Si (395 K) by measurement -> Grüneisen parameter 0.56
KF (Fm-3m, NaCl structure) by measurement -> Grüneisen parameter 1.52
NaCl (600 K) by measurement -> Grüneisen parameter 1.63
CsI by measurement -> Grüneisen parameter 1.94
Yb2O3 (Ia-3, polycrystal, Mn2O3 type, 298 K) by measurement -> Grüneisen parameter 1.034
U by measurement -> Grüneisen parameter 1.56
Cr (from cV/beta extrapolated to 0 K) by measurement -> Grüneisen parameter 1.3
Au (Fm-3m, fcc) by measurement -> Grüneisen parameter 3.04
Mg2SiO4 (Pnma, forsterite, 100 K) by measurement -> Grüneisen parameter 1.2
Au (at normal volume (V/V0 = 1)) by measurement -> Grüneisen parameter 3.05
SiO2 (α-quartz, 293 K) by measurement -> Grüneisen parameter 0.67
SiO2 (amorphous, vitreous silica, from expansion, bulk sound velocity and Cp at atmospheric pressure) by measurement -> Grüneisen parameter 0.036
Ti by measurement -> Grüneisen parameter 1.18
Al by measurement -> Grüneisen parameter 2.19
Ni (from expansion, compressibility and specific heat) by measurement -> Grüneisen parameter 1.7
CsBr (Pm-3m, CsCl structure, 298 K) by measurement -> Grüneisen parameter 1.93
SrO (Fm-3m, rock-salt, thermodynamic, from thermal expansion, compressibility and specific heat) by measurement -> Grüneisen parameter 1.68
Fe2SiO4 (Pnma, olivine (α), mean over 350-700 K, from measured thermal expansion, bulk modulus and heat capacity, 350 to 700 K) by measurement -> Grüneisen parameter 1.15
Na by measurement -> Grüneisen parameter 1.17
CaO (lime, 298 K) by measurement -> Grüneisen parameter 1.19
SrF2 (Fm-3m, fluorite, 295 K) by measurement -> Grüneisen parameter 1.637
Ni by measurement -> Grüneisen parameter 1.88
Ta (Im-3m, bcc) by measurement -> Grüneisen parameter 1.66
Be (hexagonal) by measurement -> Grüneisen parameter 1.28